- Mg2Al4O6SiO4 (sapphirine): monoclinic angle β (measured) 110.5 °
- Rh(H2PO4)2(H2O): monoclinic angle β (measured) 93.59 °